Values from experiment

NH4Co(NH3)2(NO2)4 (orthorhombic, 298 K) by measurement -> density 1.97 g/cm³
CsI by measurement -> density 4.53 g/cm³
TeO2 (tetragonal) by measurement -> density 6 g/cm³
Al2O3 (R-3c, ceramic, α, translucent sintered tube, lightly doped with MgO, Y2O3, La2O3, ZnO) by measurement -> density 3.987 g/cm³
AlOOH (boehmite) by measurement -> density 3 g/cm³
Cu3P (P-3c1) by measurement -> density 7.147 g/cm³
Lu0.6Y1.4SiO5 (Ce-doped) by measurement -> density 5.4 g/cm³
Fe2O3 (maghemite, approximate, natural mineral) by measurement -> density 5 g/cm³
(NH4)2MnCl4(H2O)2 (P42/mnm, K2CuCl4(H2O)2 type, tetragonal, 293 K) by measurement -> density 1.912 g/cm³
YB4 (P4/mbm, tetragonal, calculated from the unit cell) by measurement -> density 4.32 g/cm³
S (amorphous, listed as specific gravity) by measurement -> density 2.046 g/cm³
U6Ni (body-centered tetragonal) by measurement -> density 17.6 g/cm³
HgTlS2 (X-ray density) by measurement -> density 6.34 g/cm³
Pb37As50S112 (P21, rathite-II) by measurement -> density 5.45 g/cm³
TiSi2 (orthorhombic) by measurement -> density 4.1 g/cm³
Ca6Si6O17(OH)2 (P2/c, xonotlite) by measurement -> density 2.7 g/cm³